Experimental results

| composition | quadrupole splitting [mm/s], measured |
|---|---|
| Fe1.33Nb2.67Se10 (site A doublet, octahedral chain, for Fe, 190 K) | 0.68 |
| Fe(OH)2 (for Fe, 300 K) | 3 |
| Li2FeS2 (powder, tetrahedral Fe site 2, for Fe) | 1.6 |
| Fe0.89S (pyrrhotite, octahedral Fe2+, 41% component, magnetically split, for Fe, 285 K) | 0.48 |